{"formula": "Cu2Ba6NiSn4S16 (cubic)", "source": "measured", "band gap [eV]": 0.82}
{"formula": "Na2Hg3Sn2S8 (tetragonal)", "source": "measured", "band gap [eV]": 2.45}
{"formula": "AgGa0.9In0.1S2 (Pt-loaded photocatalyst)", "source": "measured", "band gap [eV]": 2.4}
{"formula": "Pb14Ag5Sb21S48 (fizelyite)", "source": "measured", "band gap [eV]": 1.7}
{"formula": "In0.5Ga0.5As (approximately lattice matched to InP)", "source": "measured", "band gap [eV]": 0.8}
{"formula": "GaAs (zincblende, direct, 300 K)", "source": "measured", "band gap [eV]": 1.42}
{"formula": "Fe2O3 (approximate)", "source": "measured", "band gap [eV]": 2.3}
{"formula": "SnS2 (monolayer)", "source": "measured", "band gap [eV]": 2.27}
{"formula": "SiC (F-43m, 3C, indirect, X1c-Γ15v, optical absorption)", "source": "measured", "band gap [eV]": 2.39}
{"formula": "CdS (film, vacuum-evaporated film on glass, 298 K)", "source": "measured", "band gap [eV]": 2.35}
{"formula": "InSbSe3 (α, orthorhombic)", "source": "measured", "band gap [eV]": 1.1}
{"formula": "ZrO2 (monoclinic, direct)", "source": "measured", "band gap [eV]": 5.83}
{"formula": "ZnSe (lightly doped, 300 K)", "source": "measured", "band gap [eV]": 2.7}
{"formula": "AgSbSe2", "source": "measured", "band gap [eV]": 0.7}
{"formula": "ZnGeP2 (I-42d, chalcopyrite, pseudo-direct, 300 K)", "source": "measured", "band gap [eV]": 2.0}
{"formula": "GaAs (approximate)", "source": "measured", "band gap [eV]": 1.4}
{"formula": "CuGaTe2 (film, direct, A transition, polycrystalline film, optical transmission, 298 K)", "source": "measured", "band gap [eV]": 1.23}
{"formula": "Pb0.8Sn0.2Te (Fm-3m, NaCl type, direct, at L point, 77 K)", "source": "measured", "band gap [eV]": 0.11}
{"formula": "LaAlO3 (amorphous)", "source": "measured", "band gap [eV]": 6.2}
{"formula": "CeO2", "source": "measured", "band gap [eV]": 2.7}
{"formula": "ZnS (F-43m, zincblende, direct, 300 K)", "source": "measured", "band gap [eV]": 3.54}
{"formula": "ZnSe (bulk, UV-Vis absorption)", "source": "measured", "band gap [eV]": 2.69}
{"formula": "CuBr (F-43m, zinc blende, 298 K)", "source": "measured", "band gap [eV]": 3.05}
{"formula": "Ga0.63Al0.37As (direct)", "source": "measured", "band gap [eV]": 1.92}
{"formula": "HgGaInS4 (hexagonal)", "source": "measured", "band gap [eV]": 2.3}
{"formula": "PbTe (thermal gap from high-temperature conductivity, approximate, intrinsic conductivity slope)", "source": "measured", "band gap [eV]": 0.3}
{"formula": "ZnO (P63mc, wurtzite, direct, to A valence band, 4.2 K)", "source": "measured", "band gap [eV]": 3.44}
{"formula": "ZnSe (direct, 0 K)", "source": "measured", "band gap [eV]": 2.8}
{"formula": "Lu2O3 (film, ALD film on Ge, internal photoemission)", "source": "measured", "band gap [eV]": 5.8}
{"formula": "ZnTe (F-43m, zincblende, direct, 4 K)", "source": "measured", "band gap [eV]": 2.38}
{"formula": "CuGaSe2 (chalcopyrite)", "source": "measured", "band gap [eV]": 1.68}
{"formula": "Cs2O (n-type)", "source": "measured", "band gap [eV]": 2.0}